Experiment gives Fe3Mg(OH)6Cl2 (R-3, at 589 nm, kuliginite, least principal value) a refractive index of 1.7. Experiments find that MgF2 (P42/mnm) has a refractive index of 1.4. Experiments find that SiO2 (amorphous, at 546.1 nm, fused silica, synthetic fused silica, nominal design index) has a refractive index of 1.5. Experiment gives Ba3Ce2(CO3)5F2 (at 589 nm, cebaite, middle principal value) a refractive index of 1.7. Experiment gives CoSO4(H2O)6 (C2/c, at 589 nm, moorhouseite, least principal value) a refractive index of 1.5. Experiments find that KAuCl4(H2O)2 (at 589 nm, least principal value) has a refractive index of 1.6. Experiment gives ZnS (band 0.6-15 um) a refractive index of 2.2. Experiments find that NaAlSi2O6 (jadeite, approximate mean value, natural mineral) has a refractive index of 1.7. Experiments find that LiNbO3 (at 529.1 nm, in the basal plane) has a refractive index of 2.3. Experiments find that Sr4NaLiNb10O30 (at 633 nm, orthorhombic, least principal value, 298 K) has a refractive index of 2.3. Experiments find that C (Fd-3m, at 650 nm, diamond, natural diamond) has a refractive index of 2.4. Experiments find that U(UO2)3(PO4)2(OH)6(H2O)4 (Pmn21, at 589 nm, vanmeersscheite, middle principal value) has a refractive index of 1.7. Experiments find that BaF2 (at 587 nm) has a refractive index of 1.5. Experiments find that KAl2(PO4)2F(H2O)4 (at 589 nm, orthorhombic, middle principal value) has a refractive index of 1.5. Experiment gives LiNbO3 (at 299792 nm, at 1 THz, along c) a refractive index of 5. Experiment gives TiO2 (P42/mnm, at 656 nm, rutile, in the basal plane) a refractive index of 2.6. Experiment gives SiO2 (amorphous, film, LPCVD from SiCl2H2 + N2O at 900 C, contains Cl) a refractive index of 1.5. Experiments find that ZnSe (film, average over film preparations) has a refractive index of 2.4. Experiments find that Sr10(PO4)6F2 (at 589 nm, apatite, synthetic, along c) has a refractive index of 1.6. Experiments find that Ir (at 886 nm) has a refractive index of 2.7. Experiments find that Pt(NH3)2(NO2)2BrCl (isomer with NH3 trans to NH3, middle principal value) has a refractive index of 1.8. Experiment gives Ca3ZrSi2O9 (P21/c, at 589 nm, baghdadite, natural, about 11% Ti on Zr site, least principal value) a refractive index of 1.7. Experiment gives NaAl3(PO4)2(OH)4 (at 589 nm, brazilianite, mean over polarisations) a refractive index of 1.6. Experiment gives CuInSe2 (at 1400 nm, chalcopyrite, 300 K) a refractive index of 2.7.